{"formula": "Si136 (type-II clathrate, calorimetric)", "source": "measured", "Debye temperature [K]": 469}
{"formula": "Nb3Ga (Pm-3n, A15, T→0 limit)", "source": "measured", "Debye temperature [K]": 280}
{"formula": "Pt (calorimetric)", "source": "measured", "Debye temperature [K]": 221}
{"formula": "Se (effective value at T near half the Debye temperature, calorimetric)", "source": "measured", "Debye temperature [K]": 150}
{"formula": "Ti0.6Nb0.4 (read from smoothed curve through measured data, calorimetric)", "source": "measured", "Debye temperature [K]": 224}
{"formula": "Nb (bcc)", "source": "measured", "Debye temperature [K]": 275}
{"formula": "Th (Fm-3m, fcc)", "source": "measured", "Debye temperature [K]": 163}
{"formula": "Nb0.058Mo0.346Re0.139Ru0.380Rh0.077 (P63/mmc, hcp, calorimetric)", "source": "measured", "Debye temperature [K]": 338}